Values from experiment

Measurements on YTiO3 (perovskite) yield a Curie temperature of 30 K.
Measurements on LaFe12O19 (P63/mmc, magnetoplumbite) yield a Curie temperature of 695 K.
By experiment, one obtains for Ni75Al12Fe13 (Pm-3m, powder, L1_2, ordered state, after heating ball-milled powder, at 2 kOe) a Curie temperature of 725 K.
By experiment, one obtains for LaCoO3 (film, tensile-strained epitaxial film on LSAT(110)) a Curie temperature of 95 K.